Laboratory data

formula, source, diffusion prefactor D0 [cm²/s]
"Co0.15Ni0.85 (intrinsic diffusion in concentration gradient, for Ni, 1263 to 1423 K)", experimental, 0.0493
"Li2Si3O7 (amorphous, glass, below Tg, for Na)", experimental, 0.692